Values from experiment

| formula | linear thermal expansion coefficient [10⁻⁶/K], measured |
|---|---|
| Al2O3 (R-3c, ceramic, α (corundum), 99.9% alumina, grain size 1-6 um, 298 to 1473 K) | 8.3 |